| compound | melting point [°C], measured |
|---|---|
| Pb (freezing point) | 328 |